Values from experiment

Measurements on LiAlH4 (monoclinic) yield a density of 0.9 g/cm³.

Measurements on Cu0.5Ni0.5Fe2O4 (Fd-3m, ceramic, spinel, X-ray density, 298 K) yield a density of 5.36 g/cm³.

By experiment, one obtains for Co (P63/mmc, ε, Mg type) a density of 8.871 g/cm³.

By experiment, one obtains for Li2Te (Fm-3m, fluorite) a density of 3.39 g/cm³.

Measurements on Nb2InC yield a density of 8.29 g/cm³.

By experiment, one obtains for Te (293 K) a density of 6.235 g/cm³.

By experiment, one obtains for Ca12Al14O33 (I-43d, mayenite, calculated from X-ray cell) a density of 2.68 g/cm³.

Measurements on MnB4 (C2/m) yield a density of 4.45 g/cm³.

By experiment, one obtains for Y1.95Zr0.025O2.975 (2.5 mol% ZrO2 in Y2O3) a density of 5.04 g/cm³.

Measurements on (CaSiO3)2(H2O)3 (riversideite) yield a density of 2.6 g/cm³.

By experiment, one obtains for Al4(SO4)(OH)10(H2O)5 (felsoebanyite, listed as specific gravity) a density of 2.33 g/cm³.

By experiment, one obtains for V a density of 6.123 g/cm³.

Measurements on BaMnF4 (Cmc21) yield a density of 4.59 g/cm³.

Measurements on Na10Co5Sn5S20(H2O)6 (triclinic, calculated from X-ray cell, 203 K) yield a density of 2.81 g/cm³.

By experiment, one obtains for TiC a density of 4.908 g/cm³.

By experiment, one obtains for P (black, orthorhombic) a density of 2.67 g/cm³.

Measurements on BaBe2(PO4)2 (P6/mmm, minjiangite) yield a density of 3.507 g/cm³.

Measurements on Cu6Fe2S8Sn (P-4m2, mawsonite, X-ray density) yield a density of 4.65 g/cm³.

By experiment, one obtains for Na3AlF6 (solid at the melting point, 1285 K) a density of 2.62 g/cm³.

By experiment, one obtains for NiSe (R3m, powder, γ, millerite type) a density of 7.114 g/cm³.

By experiment, one obtains for FeCo (Permendur, nominal 50% Co) a density of 8.3 g/cm³.

Measurements on W2B5 yield a density of 13.1 g/cm³.

By experiment, one obtains for Sb (printed as specific gravity, 293 K) a density of 6.691 g/cm³.

Measurements on NOClO4 (orthorhombic) yield a density of 2.17 g/cm³.

Measurements on NH4Cl (α, CsCl type) yield a density of 1.53 g/cm³.

Measurements on FeS2 (marcasite) yield a density of 4.87 g/cm³.

Measurements on HgIn2Te4 (defect chalcopyrite (uncertain)) yield a density of 6.3 g/cm³.

By experiment, one obtains for K2S2O6 (P321, K1_1 type) a density of 2.277 g/cm³.

By experiment, one obtains for Ca0.29Na0.71Al1.29Si2.71O8 (plagioclase feldspar, natural mineral) a density of 2.64 g/cm³.

By experiment, one obtains for La3InN (cubic, calculated from X-ray lattice parameter) a density of 6.821 g/cm³.

Measurements on S (β, 369.15 K) yield a density of 1.98 g/cm³.

By experiment, one obtains for SmN (cubic, theoretical density) a density of 8.5 g/cm³.